composition	melting point (experimental) [K]
CoKP3O9 (benitoite type, congruent)	1069